Experiments find that Ag2NiFeF7 (weberite type) has a Curie temperature of 103 K.
Experiment gives Cs2AgF4 (layered perovskite) a Curie temperature of 13.95 K.
Experiment gives Nd3Fe62B14 (Im-3m) a Curie temperature of 481 K.
Experiments find that MnFe2O4 has a Curie temperature of 575 K.